When DyFe0.4Mn1.6 (Fd-3m, powder, C15 (MgCu2 type)) is measured, the Curie temperature is 110 K.